Values from experiment

According to lab measurements, GaAs (doping 1e18 cm-3, drift, 300 K) has a hole mobility of 160 cm²/(V s).

In the laboratory, InSb (F-43m, zincblende, approximate, 298 K) shows a hole mobility of 700 cm²/(V s).

In the laboratory, Se (amorphous, trap-controlled drift mobility, drift, 298 K) shows a hole mobility of 0.14 cm²/(V s).

In the laboratory, PbTe (1.1e+19 carriers per cm³, p-type, carrier density from 77 K Hall coefficient, Hall, 296 K) shows a hole mobility of 887 cm²/(V s).

In the laboratory, GaTe (monoclinic) shows a hole mobility of 15 cm²/(V s).

According to lab measurements, BP (p-doped, approximate value, 300 K) has a hole mobility of 500 cm²/(V s).

According to lab measurements, ZnSiAs2 (8.2e+14 carriers per cm³, 298 K) has a hole mobility of 100 cm²/(V s).

In the laboratory, CoP3 (polycrystal, 2.7e+19 carriers per cm³, skutterudite, p-type, hot-pressed, 97.5% dense, Hall, 298 K) shows a hole mobility of 493 cm²/(V s).

According to lab measurements, C (diamond, lightly doped, 300 K) has a hole mobility of 1600 cm²/(V s).

In the laboratory, CdSb shows a hole mobility of 300 cm²/(V s).

In the laboratory, GaN (hexagonal, 300 K) shows a hole mobility of 10 cm²/(V s).

According to lab measurements, GaP (8.3e+16 carriers per cm³, undoped, solution-grown, usually compensated, 300 K) has a hole mobility of 115 cm²/(V s).

According to lab measurements, Hg0.72Cd0.28Te (film, 4e+15 carriers per cm³, p-type, arsenic-doped MOCVD epitaxial layer, Hall, 77 K) has a hole mobility of 320 cm²/(V s).

In the laboratory, Se (amorphous, thermally activated, 0.14 eV, drift) shows a hole mobility of 0.1 cm²/(V s).

According to lab measurements, SiO2 (amorphous, film, approximate, intrinsic mobility at short times (about 10 ns), thermally activated, drift, 298 K) has a hole mobility of 2e-05 cm²/(V s).

According to lab measurements, SnTe (Fm-3m, cubic, first valence band) has a hole mobility of 1700 cm²/(V s).

In the laboratory, Ge (300 K) shows a hole mobility of 2400 cm²/(V s).

According to lab measurements, Bi10Sb30Te60 (3.5e+19 carriers per cm³, p-type, in the basal plane, Hall, 300 K) has a hole mobility of 177 cm²/(V s).

According to lab measurements, C (7.2e+18 carriers per cm³, graphite, majority carriers, natural single crystal, in the basal plane, 300 K) has a hole mobility of 9900 cm²/(V s).

According to lab measurements, PbS (298 K) has a hole mobility of 400 cm²/(V s).

According to lab measurements, Si (1.4e+16 carriers per cm³, p-type, 0.92 ohm cm, from Drude damping rate and known effective mass) has a hole mobility of 500 cm²/(V s).

According to lab measurements, Si0.7Ge0.3 (film, 2.9e+20 carriers per cm³, degenerately boron-doped, MBE-grown on Si, Hall, 300 K) has a hole mobility of 23.7 cm²/(V s).

In the laboratory, Si (high purity, 300 K) shows a hole mobility of 480 cm²/(V s).

In the laboratory, CdS (high-purity, 300 K) shows a hole mobility of 15 cm²/(V s).